{"formula": "LiMnFeF6 (β)", "source": "measured", "magnetic order": "ferrimagnetic"}
{"formula": "CrSiTe3 (R-3)", "source": "measured", "magnetic order": "ferromagnetic"}